Q: What heat of fusion has been measured for Re2O7?
A: 15 kcal/mol.

Q: What heat of fusion has been measured for K2Cr2O7?
A: 8.8 kcal/mol.

Task: give the experimental result for SnBr4.
Answer: heat of fusion 3.1 kcal/mol

Q: What heat of fusion has been measured for In (face-centered tetragonal)?
A: 0.78 kcal/mol.

Task: give the experimental result for N2H4 (solid).
Answer: heat of fusion 3 kcal/mol

Task: give the experimental result for Al2O3.
Answer: heat of fusion 26 kcal/mol

Task: give the experimental result for K.
Answer: heat of fusion 0.56 kcal/mol

Task: give the experimental result for SiH4.
Answer: heat of fusion 0.16 kcal/mol